Experimental results

In the laboratory, Ag2HgI4 (polycrystal, α, for Hg, 323 to 433 K) shows an activation energy of diffusion of 0.89 eV.

According to lab measurements, Si (intrinsic, total tracer self-diffusion, for Si) has an activation energy of diffusion of 4.75 eV.

According to lab measurements, GaAs (p-type, Zn-doped 1e19 cm-3, for Mn, 1223 to 1373 K) has an activation energy of diffusion of 1.24 eV.

According to lab measurements, CeO2 (cubic, 0.5% Gd-doped, for Zr) has an activation energy of diffusion of 5.5 eV.